Na2KSb (lightly cesiated, p-type) | measured | band gap 1.0 eV
CdTe (F-43m, zincblende, direct, 298 K) | measured | band gap 1.51 eV
Mg2Sn (Fm-3m) | measured | band gap 0.23 eV
PbSe (Fm-3m, rock-salt, low temperature) | measured | band gap 0.17 eV
KBr (Fm-3m, NaCl structure, approximate value) | measured | band gap 7.5 eV
CuAlSe2 | measured | band gap 2.6 eV
AgCl (indirect, 0 K) | measured | band gap 3.25 eV
Mg3Sb2 | measured | band gap 0.82 eV
BaF2 (direct, from n = 1, 2 exciton series extrapolation, exciton series in ε2, 4.2 K) | measured | band gap 10.75 eV
Bi2Fe4O9 (electrospun nanofibres) | measured | band gap 2.1 eV
(Cs6Br)2Cs5(Ga15Ge9Se48) | measured | band gap 2.75 eV
CuGa5S8 (amorphous, film, spray-pyrolysed) | measured | band gap 2.0 eV
Si (film, polycrystalline film, extrapolated to 0 K from n^2/T^3 against 1/T, intrinsic carrier concentration slope, 0 K) | measured | band gap 1.21 eV
GaP (indirect, approximate) | measured | band gap 2.3 eV
Ge8Sb2Te6Se5 (crystalline state) | measured | band gap 0.66 eV
Pb2Ti1.5W0.5O6.5 | measured | band gap 2.4 eV
NaCl (Fm-3m, rock salt, mostly low-temperature values) | measured | band gap 8.75 eV
GaN (F-43m, zincblende, direct; same value listed for 0 K and room temperature) | measured | band gap 3.2 eV
Si (low-temperature limit of experimental data, 0 K) | measured | band gap 1.17 eV
CoSb3 (Im-3, skutterudite, electron tunnelling) | measured | band gap 0.05 eV
Si (indirect (X minimum), extrapolated to 0 K, 0 K) | measured | band gap 1.17 eV
Si (from intrinsic conduction at high temperature, approximate, electrical conductivity) | measured | band gap 1.1 eV
Si (Fd-3m, diamond, 77 K) | measured | band gap 1.17 eV
Cu2ZnSiSe4 (orthorhombic) | measured | band gap 2.2 eV
Ga0.5In0.5P (direct, 300 K) | measured | band gap 1.88 eV
Ca2Sn (Pnma, PbCl2 type) | measured | band gap 0.9 eV
NiO (approximate value) | measured | band gap 3.8 eV
CaFe2O4 (p-type) | measured | band gap 1.9 eV
Ce2S3 (I-43d, Th3P4 type) | measured | band gap 2.24 eV
CuBiS2 | measured | band gap 1.65 eV
ZrO2 (Fm-3m, cubic fluorite, indirect) | measured | band gap 5.8 eV
Si (diamond, indirect, 300 K) | measured | band gap 1.12 eV